Measured properties

composition & method & unit cell \\
\hline
K2MoO4 (P-3m1, trigonal) & experiment & a = 6.26 Å, c = 7.89 Å \\